formula, source, activation energy of diffusion [kJ/mol]
"Cu (for Mn, 972 to 1253 K)", lab-measured, 200
"Fe0.2Ni0.8 (polycrystal, for Ni, 1286 to 1508 K)", lab-measured, 286.4
"Mg (for Cd, in the basal plane, 733 to 898 K)", lab-measured, 133
V (for C), lab-measured, 115.9
"Ag (self-diffusion, vacancy mechanism, for Ag)", lab-measured, 174
"Mg2SiO4 (forsterite, for O)", lab-measured, 320
"Al0.493Ni0.507 (polycrystal, for Co, 1323 to 1623 K)", lab-measured, 337.5
"Zn (P63/mmc, hcp, for Zn, 513 to 691 K)", lab-measured, 91.6
"Fe (Im-3m, polycrystal, α, ferromagnetic, for Mn, 973 to 1033 K)", lab-measured, 233.6
"Co (β, for Co, 1043 to 1321 K)", lab-measured, 264
"KAl2(AlSi3O10)(OH)2 (muscovite, for Ar)", lab-measured, 168
"SiO2 (amorphous, vitreous silica, molecular diffusion, D = D0 T exp(-Q/RT), for Ne)", lab-measured, 37
"Fe (α, interstitial diffusion, for C)", lab-measured, 88
AgCl (for Na), lab-measured, 114.8
"Al (for Al, 358 to 482 K)", lab-measured, 126.4
Ag (for Hg), lab-measured, 159.4
"Nb (low hydrogen concentration, for T, 223 to 303 K)", lab-measured, 13
"Co0.785Ti0.215 (polycrystal, Co3Ti, for Co, 1074 to 1323 K)", lab-measured, 203
"Ti (β, high-temperature term of two-exponential fit, for V, 1200 to 1820 K)", lab-measured, 258
"Rb (for Rb, 250 to 313 K)", lab-measured, 39.3
"Al (polycrystal, extrapolated to zero solute concentration, for Si, 753 to 893 K)", lab-measured, 137
"KI (for Xe, 420 to 770 K)", lab-measured, 98
"Fe0.931Ti0.069 (for Fe, 1273 to 1673 K)", lab-measured, 208.9
"Pd (low hydrogen concentration, for D)", lab-measured, 20.5
"Co (chemical diffusion, 0-15.2 at% Cr, for Cr, 1273 to 1573 K)", lab-measured, 253.7
"Zn (for Hg, along c, 533 to 686 K)", lab-measured, 82.5
"Ag0.987Pb0.013 (for Ag, 973 to 1073 K)", lab-measured, 182
"Fe73Al27 (Pm-3m, B2, for Co)", lab-measured, 283
"Fe0.94O (from jump frequency at two temperatures, for Fe, 1074 to 1173 K)", lab-measured, 140
"NaCl (for Zn, 813 to 993 K)", lab-measured, 102.2
Pt (for Pt), lab-measured, 284.9
"Ni (for Sb, 1203 to 1674 K)", lab-measured, 264